Values from experiment

As measured, ZrFe2 (Fd-3m, C15) is found to have a unit cell of a = 7.05 Å.
Am (P63/mmc, α, double hcp, 293 K) was studied experimentally, and its unit cell equals c = 11.2 Å.
TlSbO3 (P-31c, 2Ha) was studied experimentally, and its unit cell equals a = 5.31 Å, c = 14.25 Å.
NbC0.97 (fcc) was studied experimentally, and its unit cell equals a = 4.469 Å.
As measured, Mg1.55Al0.45Si (TiNiSi type (anticotunnite)) is found to have a unit cell of a = 6.924 Å, b = 4.138 Å, c = 7.962 Å.
As measured, Ta5Si3 (T1, tetragonal) is found to have a unit cell of a = 9.88 Å.
Ni4N (cubic, Fe4N type) was studied experimentally, and its unit cell equals a = 3.72 Å.
As measured, Al2Cu (θ', metastable precipitates in Al matrix) is found to have a unit cell of a = 4.04 Å, c = 5.8 Å.
As measured, Al3O3N (Fd-3m, spinel) is found to have a unit cell of a = 7.94 Å.
As measured, TiSe2 (hexagonal) is found to have a unit cell of a = 3.539 Å, c = 6.004 Å.
ThFe3 (R-3m, PuNi3 type) was studied experimentally, and its unit cell equals a = 5.22 Å, c = 24.96 Å.
As measured, Tl2Ru2O6.5 (Fd-3m, pyrochlore, oxygen-deficient, composition approximate, 298 K) is found to have a unit cell of a = 10.202 Å.
InAs0.6Sb0.4 (melt-grown and zone refined) was studied experimentally, and its unit cell equals a = 6.25 Å.
As measured, Mn1.04Pt0.96 (P4/mmm, CuAuI type, face-centred tetragonal cell, 298 K) is found to have a unit cell of a = 3.99 Å, c = 3.67 Å.
As measured, CoO (low-temperature monoclinic, 77 K) is found to have a unit cell of a = 5.183 Å, b = 3.015 Å, c = 3.017 Å.
NpP (Fm-3m, NaCl type) was studied experimentally, and its unit cell equals a = 5.61 Å.
Ag1.5Cu0.5Se (Fm-3m, fcc, 523 K) was studied experimentally, and its unit cell equals a = 6.107 Å.
As measured, Mn2Dy8(SiO4)6O2 (P63/m, apatite) is found to have a unit cell of a = 9.33 Å, c = 6.71 Å.
LaIrBN (tetragonal) was studied experimentally, and its unit cell equals a = 3.846 Å, c = 7.639 Å.
As measured, MgCa4Al4(PO4)6(OH)4(H2O)12 (montgomeryite, monoclinic) is found to have a unit cell of c = 6.243 Å.
As measured, Al5Ni2Zr (tetragonal) is found to have a unit cell of c = 14.44 Å.
Mn (δ, 1407 K) was studied experimentally, and its unit cell equals a = 3.081 Å.
As measured, Al30Mg40Zn30 (RT-type 1/1-1/1-1/1 approximant) is found to have a unit cell of a = 14.355 Å.
ThSe2 (orthorhombic) was studied experimentally, and its unit cell equals a = 4.42 Å, b = 7.61 Å, c = 9.064 Å.